Reported measurements

As measured, Pb2CoWO6 (perovskite, antiferroelectric below 32 C, ferroelectric below -190 C) is found to have a ferroelectric Curie temperature of -190 °C. PbNb2O6 was studied experimentally, and its ferroelectric Curie temperature equals 550 °C. La0.1Li0.1NaBa1.8Nb5O15 (orthorhombic tungsten bronze) was studied experimentally, and its ferroelectric Curie temperature equals 440 °C. As measured, Pb2Bi4Ti5O18 (ceramic, solid-state reaction) is found to have a ferroelectric Curie temperature of 330 °C. Bi3TiNbO9 (Aurivillius (m = 2)) was studied experimentally, and its ferroelectric Curie temperature equals 914 °C. ((K0.49Na0.49Li0.02)(Nb0.72Sb0.03Ta0.25)O3)0.99(CaZrO3)0.01 (ceramic, 001-textured, F001 82%) was studied experimentally, and its ferroelectric Curie temperature equals 223 °C. Ba2Na3YNb10O30 was studied experimentally, and its ferroelectric Curie temperature equals 220 °C. Ba0.54Sr0.46Nb2O6 (on cooling, doped with 0.5 wt% Y2O3) was studied experimentally, and its ferroelectric Curie temperature equals 121 °C. As measured, La1.9Bi0.1Ti2O7 (ceramic, perovskite-layered, textured, spark plasma sintered) is found to have a ferroelectric Curie temperature of 1395 °C. PbBi2Nb2O9 was studied experimentally, and its ferroelectric Curie temperature equals 550 °C. As measured, Na0.5Bi2.5Nb2O9 (Cmc21, bismuth layer-structured, orthorhombic A21am) is found to have a ferroelectric Curie temperature of 770 °C. As measured, PbTiO3 (cubic-tetragonal transition) is found to have a ferroelectric Curie temperature of 490 °C. As measured, KNb0.45Ta0.55O3 is found to have a ferroelectric Curie temperature of 50 °C. PbZr0.52Ti0.48O3 (perovskite) was studied experimentally, and its ferroelectric Curie temperature equals 386 °C. Pb0.72La0.28Ti0.93O3 (ceramic) was studied experimentally, and its ferroelectric Curie temperature equals -100 °C. As measured, Sr0.75Ba0.25Nb2O6 (tungsten bronze, approximate) is found to have a ferroelectric Curie temperature of 60 °C. As measured, BaTiO3 (ceramic, 93% dense, blacklight sintered) is found to have a ferroelectric Curie temperature of 130 °C. CsH2PO4 was studied experimentally, and its ferroelectric Curie temperature equals -119.5 °C. As measured, LiTaO3 (lithium niobate type) is found to have a ferroelectric Curie temperature of 665 °C. As measured, K0.399Na0.551Li0.05Nb0.95Sb0.05O3 (ceramic) is found to have a ferroelectric Curie temperature of 364 °C. BaBi1.8Gd0.2Nb2O9 (ceramic) was studied experimentally, and its ferroelectric Curie temperature equals 310 °C. As measured, Cu3B7O13Cl (boracite) is found to have a ferroelectric Curie temperature of 92 °C. As measured, BaTiO3 (cubic to ferroelectric transition) is found to have a ferroelectric Curie temperature of 120 °C. As measured, PbTiO3 is found to have a ferroelectric Curie temperature of 490 °C. Pb5Ge3O11 was studied experimentally, and its ferroelectric Curie temperature equals 180 °C. As measured, PbTiO3 (ceramic, approximate value) is found to have a ferroelectric Curie temperature of 500 °C. Gd2Mo3O12 (Pba2, orthorhombic β0) was studied experimentally, and its ferroelectric Curie temperature equals 159 °C. As measured, Ba2NaNb5O15 (sensitive to chemical composition) is found to have a ferroelectric Curie temperature of 585 °C. As measured, K3Li2Nb5O15 (tungsten bronze type, marked as uncertain in source) is found to have a ferroelectric Curie temperature of 430 °C. As measured, Ba0.94Sr0.06Zr0.18Ti0.82O3 (ceramic, tape cast) is found to have a ferroelectric Curie temperature of 34 °C. As measured, BaLi0.6Al1.4F1.2O2.8 (hexagonal) is found to have a ferroelectric Curie temperature of 153 °C. BaBi4Ti4O15 was studied experimentally, and its ferroelectric Curie temperature equals 420 °C.